MgO (300 K) was studied experimentally, and its pressure derivative of the bulk modulus equals 3.847.
As measured, Pu (alpha) is found to have a pressure derivative of the bulk modulus of 10.
NaBr (NaCl structure, from pressure derivatives of single-crystal elastic constants) was studied experimentally, and its pressure derivative of the bulk modulus equals 5.29.
As measured, ZnAl2O4 (Fd-3m, powder, spinel, isothermal, third-order Birch-Murnaghan fit, 298 K) is found to have a pressure derivative of the bulk modulus of 4.9.
CrF3 was studied experimentally, and its pressure derivative of the bulk modulus equals 10.1.
As measured, TiO2 (P42/mnm, rutile) is found to have a pressure derivative of the bulk modulus of 7.
As measured, B (powder, β, fit to 97 GPa) is found to have a pressure derivative of the bulk modulus of 2.23.
As measured, ZrSiSe (P4/nmm, tetragonal P4/nmm, Birch-Murnaghan fit, B0 = 80 GPa, 298 K) is found to have a pressure derivative of the bulk modulus of 16.
ZnO (6-coordinate, high-pressure phase) was studied experimentally, and its pressure derivative of the bulk modulus equals 3.5.
HgSe was studied experimentally, and its pressure derivative of the bulk modulus equals 3.
NaF (6-coordinated) was studied experimentally, and its pressure derivative of the bulk modulus equals 4.9.
As measured, MgAl5.2O8.8 (Fd-3m, spinel, adiabatic modulus, 298 K) is found to have a pressure derivative of the bulk modulus of 4.18.
As measured, FeS2 (Pnnm, marcasite, 298 K) is found to have a pressure derivative of the bulk modulus of 4.9.
BaS (6-coordinated) was studied experimentally, and its pressure derivative of the bulk modulus equals 5.5.
As measured, Ca3Al2Si3O12 (grossular, adiabatic, 298 K) is found to have a pressure derivative of the bulk modulus of 4.3.
As measured, MgSiO3 (perovskite, 298 K) is found to have a pressure derivative of the bulk modulus of 3.9.
W (isothermal, 298 K) was studied experimentally, and its pressure derivative of the bulk modulus equals 4.5.
KBr (300 K) was studied experimentally, and its pressure derivative of the bulk modulus equals 5.381.
Fe2SiO4 (powder, fayalite) was studied experimentally, and its pressure derivative of the bulk modulus equals 5.
Ca3Al2Si3O12 (Ia-3d, grossular garnet) was studied experimentally, and its pressure derivative of the bulk modulus equals 4.25.
As measured, V3Si (adiabatic, 298 K) is found to have a pressure derivative of the bulk modulus of 4.3.
Si (diamond) was studied experimentally, and its pressure derivative of the bulk modulus equals 4.16.
Mo was studied experimentally, and its pressure derivative of the bulk modulus equals 3.5.
As measured, LiBr (NaCl structure, from pressure derivatives of single-crystal elastic constants) is found to have a pressure derivative of the bulk modulus of 5.39.